Experimental results

compound, source, Vickers hardness [kgf/mm²]
Fe0.734Si0.167Al0.099 ((111) face), experimental, 470